| composition | longitudinal speed of sound [km/s], experimental |
|---|---|
| KMgF3 (Pm-3m, perovskite, Hill average of single-crystal constants, 293 K) | 6.669 |
| LiNbO3 | 6.6 |
| PbS (galena, along [111], 298 K) | 3.56 |
| KMgF3 (Pm-3m, perovskite, Hill average of single-crystal constants, 298 K) | 6.683 |
| NaCl (Fm-3m, rock salt, X cut, along [100]) | 4.78 |
| Nb3Sn (24.5 at.% Sn, ultrasonic, along [110], 300 K) | 5.022 |
| InAs (along [111], 293 K) | 4.42 |
| Fe2TiO4 (Fd-3m, polycrystal, spinel) | 5.68 |
| Si (along [110], 298 K) | 9.1333 |
| NH4Al(SO4)2(H2O)12 (Hill average of single-crystal constants, 298 K) | 3.978 |
| ZnO | 6.33 |
| CaMgSiO4 (monticellite) | 7.26 |
| (Fe0.63Mg0.29Ca0.08)3Al2Si3O12 (Ia-3d, garnet, along [110]) | 8.34 |
| InP | 5.13 |
| Al2SiO5 (andalusite, Voigt average from single-crystal constants) | 9.763 |
| CaWO4 (tetragonal, Hill average of measured adiabatic single-crystal elastic constants, 293 K) | 4.616 |
| MgAl2O4 (spinel) | 9.95 |
| BeO (P63mc, wurtzite, Hill average from single-crystal constants, 298 K) | 12.157 |
| PbMoO4 (I41/a, quasi-longitudinal mode polarized in (001) plane, 15 MHz, in the basal plane) | 4.3 |
| H2O (polycrystal, ice, natural ice sheet, field measurement, 244.75 K) | 3.86 |
| Pb2MoO5 (along X) | 2.96 |
| TeO2 (along [110], 298 K) | 4.65 |
| (Mg0.92Fe0.075)2SiO4 (olivine, Hill average of single-crystal constants, 298 K) | 8.386 |
| CaWO4 (tetragonal, Hill average of single-crystal elastic constants, 293 K) | 4.697 |
| KCoF3 (Pm-3m, perovskite, Hill average of measured single-crystal constants, 298 K) | 5.786 |
| SiO2 (quartz, thickness direction of transducer element) | 5.7 |
| Fe3O4 (magnetite, mean value for mineral) | 7.4 |
| Ar (polycrystal, solid) | 1.64 |
| ZnS (along [110], 300 K) | 5.54 |
| Au0.92Fe0.08 (at 30 MHz, along [110], 77 K) | 3.46 |
| Na (quasi-isotropic, 298 K) | 3.033 |
| TiB2 (ceramic, hot pressed, 98.5% TiB2, zero void fraction) | 11.21 |